Reported measurements

| formula | electron mobility [cm²/(V s)], lab-measured |
|---|---|
| ZnSe (n-type, annealed in molten Zn or Cd, Hall, 80 K) | 1000 |
| Cd2SnO4 (film, 1e+20 carriers per cm³, electroless deposition) | 14.4 |
| PbS (highest value obtained, drift, 300 K) | 800 |
| CdTe (F-43m, zincblende, high-purity, 300 K) | 1050 |
| GaAs (film, high-purity epitaxial layer, OMVPE from TEGa and AsH3, 77 K) | 210000 |
| ZnO (film, 8.9e+20 carriers per cm³, Al-doped, co-sputtered, H2 annealed at 270 C) | 9.7 |
| ZrS2 (P-3m1, 1.1e+18 carriers per cm³, C6 (CdI2 type), n-type, in the basal plane, Hall, 298 K) | 4.3 |
| Cd0.1Hg0.9Te (approximate high value, Hall) | 23000 |